Q: What density has been measured for CdMn2O4 (I41/amd)?
A: 5520 kg/m³.

Q: What density has been measured for P (Cmce, black, orthorhombic, 293 K)?
A: 2690 kg/m³.

Task: give the experimental result for H2O (ice, solid).
Answer: density 920 kg/m³

Q: What density has been measured for BaB6 (Pm-3m, CaB6 type)?
A: 4350 kg/m³.

Task: give the experimental result for Mg0.44Fe0.56O (magnesiowüstite).
Answer: density 4847 kg/m³

Q: What density has been measured for Al23O27N5 (Fd-3m, ceramic, γ spinel, 35.7 mol% AlN)?
A: 3714 kg/m³.

Task: give the experimental result for BaTiO3.
Answer: density 6012 kg/m³

Q: What density has been measured for PbSiO3 (P2/c, alamosite)?
A: 6488 kg/m³.

Task: give the experimental result for FeCl3(H2O)6 (293 K).
Answer: density 1820 kg/m³

Task: give the experimental result for Be (hexagonal).
Answer: density 1846 kg/m³

Task: give the experimental result for ZrH1.85 (298 K).
Answer: density 5620 kg/m³

Q: What density has been measured for W (approximate, 293 K)?
A: 19300 kg/m³.